Measured properties

| compound | melting point [°C], experimental |
|---|---|
| TeCl4 | 229 |
| Se (α-Se8, monoclinic, approximate, metastable phase, rapid heating, with decomposition) | 155 |